Measured properties

## Al2Si2O5(OH)4 (powder, kaolinite, china clay filler)
Lab-measured results
density: 2.6 g/cm³

## NiSe2 (Pa-3, powder, pyrite)
Lab-measured results
density: 6.8 g/cm³

## Ni (fcc, 298 K)
Lab-measured results
density: 8.8 g/cm³

## MgO (theoretical (fully dense))
Lab-measured results
density: 3.6 g/cm³

## CdSe (cadmoselite, X-ray density)
Lab-measured results
density: 5.7 g/cm³

## BaSnO3
Lab-measured results
density: 7.2 g/cm³

## Al2O3 (sapphire, whisker)
Lab-measured results
density: 3.9 g/cm³

## PbO2 (tetragonal)
Lab-measured results
density: 9.4 g/cm³

## Ag3SbS3
Lab-measured results
density: 5.8 g/cm³

## PrSi2 (I41/amd, ThSi2 type)
Lab-measured results
density: 5.6 g/cm³

## Si0.8H0.2 (amorphous, film, a-Si:H, 20% hydrogen content)
Lab-measured results
density: 2.1 g/cm³

## Ca11O2(SiO4)4S (jasmundite, X-ray density)
Lab-measured results
density: 3 g/cm³

## TiO2 (P42/mnm, rutile, theoretical (fully dense) density)
Lab-measured results
density: 4.3 g/cm³

## (NH4)5Ga4SbS10 (cubic)
Lab-measured results
density: 2.5 g/cm³

## Ca (distilled, remelted under Ar, 293 K)
Lab-measured results
density: 1.5 g/cm³

## BeO (theoretical density)
Lab-measured results
density: 3 g/cm³

## CdCl2 (given as specific gravity)
Lab-measured results
density: 4 g/cm³

## HfSi2 (theoretical density)
Lab-measured results
density: 8 g/cm³

## Mn20Fe6P16O69(H2O)27 (landesite, specific gravity of mineral)
Lab-measured results
density: 3 g/cm³

## Cu(UO2)2(PO4)2(H2O)8 (P4/n, metatorbernite, calculated from unit cell)
Lab-measured results
density: 3.7 g/cm³

## Al2(PO4)F2(OH)(H2O)7 (Fddd, fluellite, calculated from X-ray cell)
Lab-measured results
density: 2.2 g/cm³

## Ga4SnSe7 (orthorhombic)
Lab-measured results
density: 5.1 g/cm³

## Cs3Bi (β, cubic)
Lab-measured results
density: 4.9 g/cm³

## Fe2SiO4 (olivine, 298 K)
Lab-measured results
density: 4.4 g/cm³